Laboratory data

By experiment, one obtains for Bi2Se2Te (at 700 nm, skippenite, R1, lower reflectance of anisotropic section, natural sample) a reflectance of 49.4 %.
Measurements on InP (at 619.9 nm) yield a reflectance of 32 %.
By experiment, one obtains for Cu7Hg6 (I-43m, at 540 nm, kolymite) a reflectance of 72.1 %.
By experiment, one obtains for Ni (in air, visible light, rounded) a reflectance of 63 %.
By experiment, one obtains for Si (at 693 nm) a reflectance of 33.7 %.
By experiment, one obtains for Cu3AsS4 (I-42m, at 400 nm, tetragonal, R2 of anisotropic section) a reflectance of 29.2 %.
Measurements on Tl2S (R-3, at 650 nm, carlinite, R1, lower of the bireflectance pair) yield a reflectance of 40.5 %.
Measurements on Ir (at 6750 nm) yield a reflectance of 94.7 %.
By experiment, one obtains for CuFeSe2 (at 546 nm, eskebornite, in the basal plane) a reflectance of 34.6 %.
By experiment, one obtains for CuCo2S4 (carrollite, in air) a reflectance of 42.6 %.
Measurements on FeAsS (at 540 nm, arsenopyrite, maximum) yield a reflectance of 52 %.
Measurements on SrF2 (at 10000 nm, polished surface) yield a reflectance of 2 %.
By experiment, one obtains for FeIn2S4 (indite, rounded value) a reflectance of 29 %.
By experiment, one obtains for Ge (at 10000 nm, approximate, constant from 2 to 150 um) a reflectance of 36 %.
By experiment, one obtains for Ir (at 4000 nm, polished, near-normal incidence) a reflectance of 93.3 %.
By experiment, one obtains for Pd3HgTe3 (at 650 nm, temagamite, R1) a reflectance of 57.1 %.
By experiment, one obtains for LaSb (film, at 1500 nm, vacuum deposited on glass at 773 K, 298 K) a reflectance of 25.4 %.
Measurements on Ag (film, at 400 nm, freshly evaporated mirror coating, normal incidence) yield a reflectance of 95.6 %.
Measurements on Cu (yellow light) yield a reflectance of 70 %.
By experiment, one obtains for Cu12Sb4S13 (at 589 nm, tetrahedrite, natural mineral, in air) a reflectance of 30 %.
Measurements on HgCl2 (at 313000 nm, mercury lamp radiation) yield a reflectance of 19.3 %.
By experiment, one obtains for Fe2O3 (R-3c, at 650 nm, hematite, along c) a reflectance of 22.8 %.
By experiment, one obtains for Au (at 632 nm) a reflectance of 93 %.
Measurements on Fe0.898S (at 589 nm, hexagonal pyrrhotite, 47.3 at. % metals, in the basal plane) yield a reflectance of 35.8 %.
By experiment, one obtains for Ta (at 400 nm) a reflectance of 38 %.
By experiment, one obtains for Pt (at 579 nm) a reflectance of 71.3 %.
Measurements on Rb (at 640.9 nm) yield a reflectance of 84 %.
Measurements on NaFeS2(H2O)2 (C2/c, at 440 nm, erdite, R1, minimum of bireflectance) yield a reflectance of 6.6 %.
By experiment, one obtains for Pb5Sb4S11 (at 472 nm, boulangerite, monoclinic, polarised perpendicular to c (Rg), in the basal plane) a reflectance of 39.8 %.
By experiment, one obtains for Fe (at 2000 nm, polished) a reflectance of 78 %.
By experiment, one obtains for AgCN (at 94000 nm, residual-ray band) a reflectance of 48.8 %.
By experiment, one obtains for LiF (at 5000 nm) a reflectance of 2 %.